- Pu (298 K): Young's modulus (measured) 99 GPa
- Be (polycrystal, metal wire): Young's modulus (measured) 245 GPa
- YLiF4 (tetragonal, 300 K): Young's modulus (measured) 75 GPa
- MgAl2O4 (ceramic, spinel, 673 K): Young's modulus (measured) 238 GPa